composition, source, heat of adsorption [kcal/mol]
"Ta (initial heat, per mole H2, for H2)", lab-measured, 45
"Pt ((100) face, initial, low coverage (maximum value), for Xe)", lab-measured, 7.5
"C (powder, graphite, graphitized thermal carbon black, for methanol, 373 K)", lab-measured, 5.3
"Fe (film, initial value, at 77 or 90 K, for H2)", lab-measured, 27.5
"W (polycrystal, desorption activation energy, first order, for Au)", lab-measured, 105
"MnCl2 (zero surface coverage, for toluene, 382 to 401 K)", lab-measured, 13.2
"W (film, for O2, 298 K)", lab-measured, 183
"Ta (integral heat, almost independent of coverage, for CO)", lab-measured, 128
"Cu ((100) face, low coverage, per adsorbed atom, for H)", lab-measured, 56
"Pd ((210) face, initial, zero coverage, for CO)", lab-measured, 35
"Ni ((111) face, for C)", lab-measured, 171
"W (dilute layer, chemisorption, approximate, for CO)", lab-measured, 100
"Pt (dilute layer, chemisorption, for O2)", lab-measured, 67
"W (physisorption, for Ar)", lab-measured, 1.9
"CoCl2 (zero surface coverage, for n-hexane, 323 to 353 K)", lab-measured, 8.21
"Ni (per C atom, stepped surface 7(100)x(133), sixfold site, coverage below 1/3, for C)", lab-measured, 179
"Cr (initial heat, per mole H2, for H2)", lab-measured, 45
"Ni ((111) face, initial heat, for C2H4)", lab-measured, 13
"BN (powder, hexagonal, converted to 0 K, heterogeneous surface, for n-C5H12)", lab-measured, 10.5
"CoCl2 (zero surface coverage, for benzene, 323 to 353 K)", lab-measured, 10.7
"Ni ((111) face, per C atom, p(2x2) structure, threefold site, for C)", lab-measured, 160
"Cr2O3 (powder, outgassed at 400 C, small gas charges, for D2, 90 K)", lab-measured, 5.4
"Ni ((110) face, dissociative adsorption, approximate, for H2)", lab-measured, 21
"W (first stage, rapid chemisorption, per mole O2, for O2)", lab-measured, 205